As measured, Si ((111) face, n-type, with Au) is found to have a Schottky barrier for electrons of 0.81 eV.
Si ((111) face, n-type, type A epitaxial NiSi2, flat-band value, with NiSi2) was studied experimentally, and its Schottky barrier for electrons equals 0.65 eV.
As measured, GaAs ((100) face, n-type, 7 A Te interlayer, with Al) is found to have a Schottky barrier for electrons of 0.44 eV.
As measured, Al2O3 (film, oxide deposited at 900 C, with Al) is found to have a Schottky barrier for electrons of 3.2 eV.
Ga0.49In0.51P (film, Ti/Au gate contact on MOCVD layer, with Ti) was studied experimentally, and its Schottky barrier for electrons equals 0.87 eV.
As measured, SiC (P63mc, (000-1) face, 6H, n-type, C face, with Au, 300 K) is found to have a Schottky barrier for electrons of 1.3 eV.
SiC (P63mc, 6H, with Au) was studied experimentally, and its Schottky barrier for electrons equals 1.4 eV.
Si ((100) face, collector diode of spin-valve transistor, with Pt, 290 K) was studied experimentally, and its Schottky barrier for electrons equals 0.86 eV.
As measured, Si (n-type Si, with ErSi2) is found to have a Schottky barrier for electrons of 0.28 eV.
As measured, Ge (1e+17 carriers per cm³, n-type, SF6 plasma-passivated interface, with Ti) is found to have a Schottky barrier for electrons of 0.31 eV.
As measured, Si (n-type, amorphous alloy contact, as-sputtered, with Ir58Ta42) is found to have a Schottky barrier for electrons of 0.83 eV.
Si ((111) face, n-type, clean (1x1) unreconstructed interface, effective barrier extrapolated to image-force ideality factor, with Pb) was studied experimentally, and its Schottky barrier for electrons equals 0.72 eV.
As measured, Si ((111) face, n-type, chemically prepared surface with residual oxide, after aging, with Ni) is found to have a Schottky barrier for electrons of 0.67 eV.
As measured, GaAs (n-type, typical value, with Pt) is found to have a Schottky barrier for electrons of 0.84 eV.
GaN (film, as-grown surface, with Ni) was studied experimentally, and its Schottky barrier for electrons equals 0.85 eV.
As measured, GaAs ((100) face, n-type, air-exposed surface, interface reacted (As-enriched), with Rh) is found to have a Schottky barrier for electrons of 0.9 eV.
As measured, GaAs (n-type, with Au) is found to have a Schottky barrier for electrons of 0.893 eV.
GaAs (film, 1e+16 carriers per cm³, MOCVD-grown GaAs, metal deposited in UHV, with Gd) was studied experimentally, and its Schottky barrier for electrons equals 0.75 eV.
Si ((111) face, zero-bias barrier, vacuum-cleaved surface, with Al) was studied experimentally, and its Schottky barrier for electrons equals 0.61 eV.
As measured, GaAs ((100) face, n-type, air-exposed surface, interfacial reaction likely, with Rh) is found to have a Schottky barrier for electrons of 0.9 eV.
Ga0.51In0.49P ((001) face, n-type, laterally homogeneous, image-force lowering not corrected, with Au) was studied experimentally, and its Schottky barrier for electrons equals 1.14 eV.
As measured, CdS (in air, interface reacted to Pt sulfide, with Pt) is found to have a Schottky barrier for electrons of 1.84 eV.
As measured, SiC (P63mc, (000-1) face, 6H, n-type, C-face, contact annealed at 400 C, with Ti) is found to have a Schottky barrier for electrons of 0.98 eV.
As measured, GaAs ((100) face, 6e+16 carriers per cm³, n-type, Se-doped, clean oxide-free surface, image-force corrected, with Ag, 298 K) is found to have a Schottky barrier for electrons of 0.9 eV.